Laboratory data

CaGeO3 (perovskite) | measured | density 5.17 g/cm³